Reported measurements

In the laboratory, Mn5Ge3 (film, 150 nm epitaxial film on Ge(111)) shows a saturation moment per atom of 1.8 μB.

According to lab measurements, Dy (P63/mmc, hcp) has a saturation moment per atom of 10 μB.

In the laboratory, Mn1.67Ti1.33O4 (Fd-3m, spinel) shows a saturation moment per atom of 0.19 μB.

According to lab measurements, Mg1.2Fe1.7Sb0.1O4 (Fd-3m, polycrystal, spinel) has a saturation moment per atom of 0.24 μB.

According to lab measurements, Pr3Co11B4 (P6/mmm) has a saturation moment per atom of 0.66 μB.

According to lab measurements, Fe16N2 (α'', body-centred tetragonal, per Fe atom) has a saturation moment per atom of 2.6 μB.

According to lab measurements, Fe0.91Co0.09Si has a saturation moment per atom of 0.035 μB.

In the laboratory, ErNi2B2C (weak ferromagnetic component, superconducting state) shows a saturation moment per atom of 0.055 μB.

According to lab measurements, Fe0.25Ni0.75 (disordered, 300 K) has a saturation moment per atom of 1.1 μB.

In the laboratory, PrTiO3 (net moment of non-collinear magnetic structure, 4.2 K) shows a saturation moment per atom of 0.1 μB.

According to lab measurements, Tb2Co14BH2.1 (at 2 T, 4.2 K) has a saturation moment per atom of 0.17 μB.

In the laboratory, NiMnSb (0 K) shows a saturation moment per atom of 1.2 μB.

According to lab measurements, YbNi3 (probably not fully saturated) has a saturation moment per atom of 0.5 μB.

According to lab measurements, Zn0.3Ni0.7Fe2O4 (Fd-3m, spinel, low temperature) has a saturation moment per atom of 0.6 μB.

In the laboratory, Y2Co17 shows a saturation moment per atom of 1.4 μB.

In the laboratory, Fe0.876Pt0.124 (0 K) shows a saturation moment per atom of 2.4 μB.

According to lab measurements, Co1.7Fe0.6Ti0.7O4 (spinel) has a saturation moment per atom of 0.19 μB.

In the laboratory, CrTe (P63/mmc, NiAs type, approximate, extrapolated to 0 K) shows a saturation moment per atom of 1.2 μB.

In the laboratory, Rb0.88Mn(Fe(CN)6)0.96(H2O)0.6 (LT phase, 2 K) shows a saturation moment per atom of 0.22 μB.

According to lab measurements, Mn1.01Fe1.99O3.999 (290 K) has a saturation moment per atom of 0.46 μB.

According to lab measurements, GdFe5 (P6/mmm, CaCu5 type) has a saturation moment per atom of 0.83 μB.

In the laboratory, Fe (from saturation magnetisation) shows a saturation moment per atom of 2.2 μB.

According to lab measurements, DyNi4B has a saturation moment per atom of 1.4 μB.

According to lab measurements, Ni0.9588Zn0.0412 (extrapolated to 0 K, 0 K) has a saturation moment per atom of 0.52 μB.

In the laboratory, La0.7Ca0.3MnO3 shows a saturation moment per atom of 0.6 μB.

According to lab measurements, MnBi (P63/mmc, NiAs type, low-temperature phase) has a saturation moment per atom of 1.9 μB.

In the laboratory, Mn1.8Fe1.2O4 (spinel) shows a saturation moment per atom of 0.38 μB.

In the laboratory, LuFeO3 (orthoferrite, weak ferromagnetic moment of canted antiferromagnet) shows a saturation moment per atom of 0.011 μB.

In the laboratory, Ag5Fe3F14 (powder, extrapolated to 0 K) shows a saturation moment per atom of 0.23 μB.

According to lab measurements, Er2Fe14BH3.7 (at 2 T, 4.2 K) has a saturation moment per atom of 0.8 μB.

According to lab measurements, NiFe2O4 has a saturation moment per atom of 0.33 μB.

According to lab measurements, Co2MnAl (B2/L2_1) has a saturation moment per atom of 1 μB.